In the laboratory, Ag3SbS3 (pyrargyrite) shows an elastic constant C33 of 36 GPa. According to lab measurements, Mg1.8Fe0.2SiO4 (olivine, isothermal, 298 K) has an elastic constant C33 of 234 GPa. In the laboratory, NbO2 (tetragonal, 293 K) shows an elastic constant C33 of 388 GPa. According to lab measurements, BN (P63/mmc, hexagonal) has an elastic constant C33 of 32 GPa.